Measurements on Al2O3 (ceramic, 99.5% purity, 298 K) yield a thermal conductivity of 29.3 W/(m K).
By experiment, one obtains for AlN (ceramic, Nd2O3 sintering additive, 298 K) a thermal conductivity of 181 W/(m K).
By experiment, one obtains for Y2O3 (ceramic, 121 K) a thermal conductivity of 36 W/(m K).
By experiment, one obtains for Zr0.5Hf0.5Ni0.5Pd0.5Sn0.99Sb0.01 (half-Heusler, lattice part, approximate, 800 K) a thermal conductivity of 2 W/(m K).